Experimental results

Q: What shear modulus has been measured for In (A6)?
A: 3.7 GPa.

Q: What shear modulus has been measured for W (along [111])?
A: 152 GPa.